compound, source, cohesive energy [eV per atom]
PdBr2, measured, 2.47
Fe (heat of atomization), measured, 4.2
VI2, measured, 3.4
Cr, measured, 4.18
Rn (0 K), measured, 0.208
"C (diamond, experimental reference value)", measured, 7.37
Fe, measured, 4.28
Cd (hexagonal), measured, 1.16
MoF4, measured, 4.4
Ga, measured, 2.7
Ba (sublimation enthalpy), measured, 1.82
Ag (sublimation energy), measured, 2.95
Y (0 K), measured, 4.37
"RbBr (Fm-3m, NaCl structure)", measured, 3.12
ZnSe, measured, 2.7
"Au (sublimation enthalpy to monatomic gas, 298 K)", measured, 3.82
"V2O5 (atomization enthalpy at 298 K, from measured heats, 298 K)", measured, 5.68
"ZnSe (printed per chemical bond, four bonds per atom pair)", measured, 2.58
Pb, measured, 2.031
Cs (sublimation energy), measured, 0.84
GeO2, measured, 5.01
In2Se3, measured, 3.05
"Sn (I41/amd, β)", measured, 3.12
Mg (sublimation enthalpy), measured, 1.56